Values from experiment

- Y0.8Ca0.2Ba2Cu2.85Ni0.15O7 (ceramic): superconducting temperature (measured) 76.1 K
- MoN (approximate): superconducting temperature (measured) 12 K
- Zr0.67Cu0.33 (amorphous): superconducting temperature (measured) 2.27 K
- YBa2Cu3O7 (ceramic, onset, mean of 7 samples, 135Ba-enriched): superconducting temperature (measured) 94.53 K
- Nb3Sn0.4Sb0.6 (Pm-3n, Cr3Si type): superconducting temperature (measured) 12.4 K
- Bi1.80Pb0.38Sr2.01CuO6 (underdoped, oxygen content 6-delta): superconducting temperature (measured) 19 K
- Nb3Au (bcc, disordered bcc solid solution): superconducting temperature (measured) 1.24 K
- (Tl0.5Pb0.5)Sr2(Ca0.8Y0.2)Cu2O7 (1212): superconducting temperature (measured) 105 K
- YBa2Cu3O6.97 (powder): superconducting temperature (measured) 93 K
- Be: superconducting temperature (measured) 0.02 K
- Tl0.5Pb0.5Ca0.8Pr0.2Sr2Cu2O7 (ceramic, zero resistance; oxygen content printed as y, nominal 7 used): superconducting temperature (measured) 106 K
- CaC6 (graphite intercalate): superconducting temperature (measured) 11.5 K
- Zr70Co30 (amorphous, metallic glass): superconducting temperature (measured) 3.3 K
- YBa2Cu3O6.67 (orthorhombic): superconducting temperature (measured) 60 K
- ErRh4B4 (upper critical temperature of reentrant superconductor): superconducting temperature (measured) 8.7 K
- SN (polysulfurnitride (SN)x): superconducting temperature (measured) 0.26 K
- Ta (bulk): superconducting temperature (measured) 4.482 K
- Sr0.5Na0.5Fe2As2: superconducting temperature (measured) 35 K
- Ti80Nb18Sb2 (cold-worked wire, quenched from 950 C before final working): superconducting temperature (measured) 6.65 K
- Hg0.8Tl0.2Ba2Ca2Cu3O8.33 (tetragonal): superconducting temperature (measured) 138 K
- GdMo6S8 (PbMo6S8 type): superconducting temperature (measured) 1.4 K
- Ir2Sc (Fd-3m, C15): superconducting temperature (measured) 2.07 K
- Ti70Nb25Ta5 (polycrystal, cold drawn 99.93%, aged 1 h at 400 C): superconducting temperature (measured) 8.34 K
- GdMo6Se8: superconducting temperature (measured) 5.6 K